Laboratory data

composition & method & defect level below the conduction band [meV] \\
\hline
Si (donor ionization energy, for Sb) & experiment & 39 \\
Al0.21Ga0.79As (film, donor, for Si) & experiment & 12 \\
CdTe (donor, Te site, extrapolated from excited-state shifts, for F) & experiment & 13.67 \\
Si (donor, lithium-oxygen centre, for Li-O complex) & experiment & 39.4 \\